Reported measurements

## LiYF4 (Nd-doped)
Measured results
density: 3990 kg/m³

## Fe7S8 (pyrrhotite)
Measured results
density: 4660 kg/m³

## SiC (ceramic, commercial grade SiC-N)
Measured results
density: 3200 kg/m³

## InI
Measured results
density: 5310 kg/m³